In the laboratory, Bi (standard enthalpy of atomization, 298 K) shows a cohesive energy of 210 kJ/mol.